Laboratory data

Experiment gives MgS (for Mg-S) a bond length of 2.594 Å.
Experiments find that NaI (solid compared with melt, probably near melting point, for Na-I) has a bond length of 3.35 Å.
Experiment gives Ca(H2O)7Cd2Br6 (P21/c, shortest, tetrahedral Cd site, for Cd-Br) a bond length of 2.559 Å.
Experiments find that SnCl2 (bridging Cl, for Sn-Cl) has a bond length of 2.78 Å.